Researchers measured Na (standard sublimation enthalpy to gaseous atoms) and found that its cohesive energy is 109 kJ/mol.
Researchers measured Zr (atomisation enthalpy at 298 K, 298 K) and found that its cohesive energy is 609 kJ/mol.
When Y (standard enthalpy of atomization, 298 K) is measured, the cohesive energy is 423 kJ/mol.
When K (standard enthalpy of atomisation (sublimation), not 0 K) is measured, the cohesive energy is 89 kJ/mol.
Researchers measured Ag (fcc, heat of atomization at 298 K, 298 K) and found that its cohesive energy is 290 kJ/mol.
When Li (enthalpy of atomization to monatomic gas at 298 K, 298 K) is measured, the cohesive energy is 159 kJ/mol.
When Xe (Fm-3m, fcc, extrapolated to 0 K and zero pressure, 0 K) is measured, the cohesive energy is 16 kJ/mol.
When As (standard atomisation enthalpy) is measured, the cohesive energy is 290 kJ/mol.
Researchers measured Rb (sublimation enthalpy, 298 K) and found that its cohesive energy is 84 kJ/mol.
Researchers measured Al (atomisation enthalpy) and found that its cohesive energy is 326 kJ/mol.
Researchers measured K (enthalpy of atomization at 298 K, 298 K) and found that its cohesive energy is 90 kJ/mol.
When Tb (standard enthalpy of atomisation from the element's standard state, not 0 K energy) is measured, the cohesive energy is 389 kJ/mol.
Researchers measured Mg (sublimation enthalpy at 298 K, 298 K) and found that its cohesive energy is 146 kJ/mol.
When Eu (sublimation enthalpy) is measured, the cohesive energy is 175 kJ/mol.
Researchers measured In (standard enthalpy of atomisation) and found that its cohesive energy is 243 kJ/mol.
Researchers measured Zn (standard enthalpy of atomization) and found that its cohesive energy is 130 kJ/mol.
When Ba (standard enthalpy of atomisation, 298 K) is measured, the cohesive energy is 175 kJ/mol.
Researchers measured BaTe and found that its cohesive energy is 707 kJ/mol.
Researchers measured W (standard enthalpy of atomisation from the element's standard state, not 0 K energy) and found that its cohesive energy is 855 kJ/mol.
Researchers measured Ba (standard enthalpy of atomization at 25 C, most stable form, 298 K) and found that its cohesive energy is 174 kJ/mol.
When Mg (enthalpy of atomisation at 298 K, 298 K) is measured, the cohesive energy is 149 kJ/mol.
When Ge (atomization enthalpy of standard state, 298 K) is measured, the cohesive energy is 374 kJ/mol.
Researchers measured Tc (hcp, standard enthalpy of atomisation, 298 K) and found that its cohesive energy is 678 kJ/mol.
When Tm (atomisation enthalpy at 298 K from standard-state element, 298 K) is measured, the cohesive energy is 232 kJ/mol.
When As (enthalpy of formation of monatomic gas at 298 K, 298 K) is measured, the cohesive energy is 302 kJ/mol.
Researchers measured Lu (enthalpy of sublimation at 298 K, 298 K) and found that its cohesive energy is 428 kJ/mol.
Researchers measured V (heat of sublimation) and found that its cohesive energy is 516 kJ/mol.
Researchers measured Ag (fcc) and found that its cohesive energy is 286 kJ/mol.
When Sn (atomisation enthalpy at 298.15 K, 298.15 K) is measured, the cohesive energy is 302 kJ/mol.
Researchers measured Kr (fcc, latent heat of sublimation, 0 K) and found that its cohesive energy is 11 kJ/mol.
When Pb (sublimation enthalpy at 298.15 K, 298 K) is measured, the cohesive energy is 195 kJ/mol.
Researchers measured Co (atomization enthalpy at 298 K, 298 K) and found that its cohesive energy is 425 kJ/mol.